Laboratory data

Mn (γ, 200 K) by measurement -> linear thermal expansion coefficient 12 10⁻⁶/K
Be3Al2Si6O18 (emerald, along c, 273 to 358 K) by measurement -> linear thermal expansion coefficient -1.4 10⁻⁶/K
Tl (average over crystal axes, 400 K) by measurement -> linear thermal expansion coefficient 30 10⁻⁶/K
MgTi2O5 (along a) by measurement -> linear thermal expansion coefficient 2.3 10⁻⁶/K